When PbS (Fm-3m, cubic, 77 K) is measured, the electron mobility is 11000 cm²/(V s). Researchers measured GaAs (4.8e+16 carriers per cm³, n-type, neutron transmutation doped, annealed at 800 C, Hall, 300 K) and found that its electron mobility is 3710 cm²/(V s). When CdO (Fm-3m, halite, 298 K) is measured, the electron mobility is 100 cm²/(V s). Researchers measured InP (film, 1e+19 carriers per cm³, Se-doped n-type LPE layer, Hall, 77 K) and found that its electron mobility is 1064 cm²/(V s). When AlAs0.16Sb0.84 (film, 1.8e+16 carriers per cm³, n-type, Te-doped, MBE, Hall, 77 K) is measured, the electron mobility is 210 cm²/(V s). When Bi12SiO20 (undoped, 298 K) is measured, the electron mobility is 0.1 cm²/(V s). Researchers measured GaP (F-43m, zincblende, carrier density below 1e15 cm-3, 77 K) and found that its electron mobility is 2800 cm²/(V s). Researchers measured SiC (P63mc, 2.7e+18 carriers per cm³, 6H, n-type, sublimation-grown bulk) and found that its electron mobility is 80 cm²/(V s). When In2O3 (film, 4.1e+20 carriers per cm³, Mo-doped, sputtered on glass at 290 C) is measured, the electron mobility is 80.3 cm²/(V s). Researchers measured C (Fd-3m, film, diamond, P-doped, 1e18 cm-3 phosphorus, Hall, 300 K) and found that its electron mobility is 330 cm²/(V s). Researchers measured Ga2O3 (film, β, homoepitaxial MOCVD film, 298 K) and found that its electron mobility is 176 cm²/(V s). When ZnO (film, 6.4e+18 carriers per cm³, n-type, N-doped (0.1% NH3 flow), annealed in N2 at 800 C, Hall) is measured, the electron mobility is 19.23 cm²/(V s). When GaAs (bulk) is measured, the electron mobility is 8000 cm²/(V s). When GaAs (film, 1e+15 carriers per cm³, n-type, undoped, MOCVD from phenylarsine, 77 K) is measured, the electron mobility is 40000 cm²/(V s). When Ge (intrinsic) is measured, the electron mobility is 3900 cm²/(V s). Researchers measured ZnO (film, 4e+20 carriers per cm³, In-doped, sprayed at 375 C, Hall) and found that its electron mobility is 16 cm²/(V s). Researchers measured BiSe (hexagonal) and found that its electron mobility is 20 cm²/(V s). Researchers measured GaN (wurtzite) and found that its electron mobility is 1000 cm²/(V s). When GaAs (film, 4.5e+14 carriers per cm³, undoped n-type vapour-grown epitaxial layer; carrier density at 300 K, Hall, 77 K) is measured, the electron mobility is 120000 cm²/(V s). Researchers measured GaN (6e+16 carriers per cm³, 298 K) and found that its electron mobility is 845 cm²/(V s). Researchers measured Bi12SiO20 (intrinsic band mobility, 480 K) and found that its electron mobility is 1.7 cm²/(V s). When InP (F-43m, polycrystal, 1e+17 carriers per cm³, sphalerite, n-type, Hall, 298 K) is measured, the electron mobility is 3000 cm²/(V s). When GaAs (1.6e+16 carriers per cm³, n-type, undoped, Bridgman-grown, Hall, 300 K) is measured, the electron mobility is 6100 cm²/(V s). When PbTe (maximum value, Hall, 300 K) is measured, the electron mobility is 1730 cm²/(V s). When ZnO (film, 4.9e+19 carriers per cm³, undoped n-type, sputtered on n-GaN/Al2O3, Hall, 298 K) is measured, the electron mobility is 6.95 cm²/(V s). Researchers measured SiC (P63mc, 6H, highest mobility, 300 K) and found that its electron mobility is 500 cm²/(V s). Researchers measured GaAs (1e+17 carriers per cm³, doping 1e17 cm-3, read from mobility-doping curves) and found that its electron mobility is 5000 cm²/(V s). When GaAs (4.9e+17 carriers per cm³, n-type, compensated, neutron-transmutation doped, annealed 830 C, Hall, 298 K) is measured, the electron mobility is 3110 cm²/(V s). When GaAs (lattice mobility, 298 K) is measured, the electron mobility is 8600 cm²/(V s). Researchers measured ZnO (film, 1.1e+20 carriers per cm³, undoped, degenerate n-type) and found that its electron mobility is 120 cm²/(V s). When Ba8Ga15Si31 (5.6e+20 carriers per cm³, type I clathrate, 298 K) is measured, the electron mobility is 10.4 cm²/(V s). Researchers measured InAs (bulk, undoped, 298 K) and found that its electron mobility is 40000 cm²/(V s).